Experimental results

compound	superconducting temperature (experimental) [K]
MoN (hexagonal δ-MoN, approximate, disordered N sites, ambient-pressure synthesis)	5